Researchers measured YbF3 (film, at 10000 nm) and found that its refractive index is 1.48.